{"formula": "KSbP2Se6", "source": "measured", "melting point [°C]": 479}
{"formula": "CaF2 (approximate)", "source": "measured", "melting point [°C]": 1415}
{"formula": "P4O10 (molecular)", "source": "measured", "melting point [°C]": 420}
{"formula": "Al6Si2O13 (mullite, incongruent, peritectic temperature)", "source": "measured", "melting point [°C]": 1828}
{"formula": "AgCl", "source": "measured", "melting point [°C]": 449}
{"formula": "CdMoTeO6 (tetragonal, congruent)", "source": "measured", "melting point [°C]": 760}
{"formula": "CaTiSiO5 (titanite)", "source": "measured", "melting point [°C]": 1385}
{"formula": "PbTeO4 (incongruent)", "source": "measured", "melting point [°C]": 665}
{"formula": "Gd2S3 (cubic)", "source": "measured", "melting point [°C]": 1885}
{"formula": "Ni3Sb5 (incongruent)", "source": "measured", "melting point [°C]": 626}
{"formula": "RbAlI4", "source": "measured", "melting point [°C]": 205}
{"formula": "PbTe", "source": "measured", "melting point [°C]": 924}
{"formula": "LiBO2", "source": "measured", "melting point [°C]": 844}
{"formula": "KI", "source": "measured", "melting point [°C]": 678}
{"formula": "CdSb2Te4 (orthorhombic, incongruent)", "source": "measured", "melting point [°C]": 590}
{"formula": "Cr23C6", "source": "measured", "melting point [°C]": 1580}
{"formula": "Rb2NbCl5", "source": "measured", "melting point [°C]": 753}
{"formula": "PI3O", "source": "measured", "melting point [°C]": 50}
{"formula": "TiO2 (tetragonal)", "source": "measured", "melting point [°C]": 1838}
{"formula": "Fe3O4 (Fd-3m, magnetite, inverse spinel)", "source": "measured", "melting point [°C]": 1595}
{"formula": "GaP", "source": "measured", "melting point [°C]": 1450}
{"formula": "Al6Si2O13 (mullite)", "source": "measured", "melting point [°C]": 1828}
{"formula": "FeTeCl7", "source": "measured", "melting point [°C]": 155}
{"formula": "CdBr2", "source": "measured", "melting point [°C]": 571}